According to lab measurements, Ag6HgSiSe6 (orthorhombic γ-phase) has a unit cell of a = 7.675 Å, b = 7.677 Å, c = 10.854 Å.

According to lab measurements, MnNi1.5Ge0.5 (Laves λ2) has a unit cell of a = 6.762 Å.

According to lab measurements, Ni3Si2 (orthorhombic) has a unit cell of a = 12.22 Å, b = 10.8 Å, c = 6.924 Å.

According to lab measurements, NiAl2O4 (Fd-3m, spinel) has a unit cell of a = 8.04 Å.

According to lab measurements, CoAsS (F1) has a unit cell of a = 5.56 Å.

In the laboratory, Pb(Fe2Cu)(SO4)2(OH)6 (beaverite-(Cu), synthetic) shows a unit cell of a = 7.321 Å, c = 17.034 Å.

According to lab measurements, BeTe (F-43m, sphalerite, 298 K) has a unit cell of a = 5.626 Å.

According to lab measurements, FeS2 (Pa-3, pyrite) has a unit cell of a = 5.419 Å.

In the laboratory, BaZnFe6O11 (hexagonal, beta-alumina type) shows a unit cell of a = 5.876 Å.

In the laboratory, CuDyPbSe3 (orthorhombic) shows a unit cell of a = 10.561 Å, b = 4.059 Å, c = 13.424 Å.

According to lab measurements, Bi2Te3 (R-3m, rhombohedral, 298 K) has a unit cell of a = 4.384 Å, c = 30.482 Å.

In the laboratory, TaFeTe4 (α, after heating to 450 °C, coexisting with β phase) shows a unit cell of c = 13.995 Å.

In the laboratory, W2N (powder, β, fcc W sublattice, at homogeneity limit, composition approximate) shows a unit cell of a = 4.118 Å.

According to lab measurements, NaLi2BO3 has a unit cell of a = 9.507 Å, b = 12.037 Å, c = 4.93 Å.

According to lab measurements, LiMnRhO4 (Fd-3m, spinel) has a unit cell of a = 8.3 Å.

In the laboratory, Co3V2O8 (orthorhombic) shows a unit cell of a = 8.3 Å, b = 11.5 Å, c = 6.03 Å.

In the laboratory, La0.875Ba0.125Mn0.875Ti0.125O3 (orthorhombic perovskite, 293 K) shows a unit cell of a = 5.57 Å, b = 7.854 Å, c = 5.574 Å.

According to lab measurements, YNiIn (P-62m, Fe2P type) has a unit cell of a = 7.486 Å, c = 3.784 Å.

In the laboratory, RuTe2 (Pa-3, pyrite) shows a unit cell of a = 6.39 Å.

In the laboratory, PbTe (Fm-3m, rocksalt, 300 K) shows a unit cell of a = 6.468 Å.

According to lab measurements, Fe (Fm-3m, fcc, high-temperature phase) has a unit cell of a = 3.61 Å.

According to lab measurements, KGd(WO4)2 (monoclinic) has a unit cell of a = 8.095 Å, b = 10.43 Å, c = 7.588 Å.

According to lab measurements, ReS1.2Se0.8 (triclinic cell) has a unit cell of a = 6.556 Å, b = 6.485 Å, c = 6.538 Å.

In the laboratory, TiS3 (monoclinic) shows a unit cell of b = 3.38 Å.

According to lab measurements, LuGaZnO4 (R-3m, (1,1)-type) has a unit cell of c = 25.28 Å.

According to lab measurements, K2Sb(PO4)O2 (orthorhombic) has a unit cell of a = 9.429 Å, b = 5.891 Å, c = 11.03 Å.

According to lab measurements, BaGa2Sb2 (orthorhombic) has a unit cell of a = 25.454 Å, b = 4.442 Å, c = 10.273 Å.

According to lab measurements, Pb3(CO3)2(OH)2 (P31m, white lead, trigonal, average subcell of one composite layer, stacking disordered) has a unit cell of a = 9.06 Å.

In the laboratory, PdTe (P63/mmc, NiAs type, 298 K) shows a unit cell of a = 4.152 Å, c = 5.672 Å.

According to lab measurements, Tm6MnSi2S14 (hexagonal structure) has a unit cell of a = 9.71 Å, c = 5.65 Å.

In the laboratory, MnHfF6 (powder, cubic indexing, Z = 4) shows a unit cell of a = 8.16 Å.

According to lab measurements, BaSc0.3Fe11.7O19 (film, magnetoplumbite, grown at 20 mTorr O2) has a unit cell of c = 23.287 Å.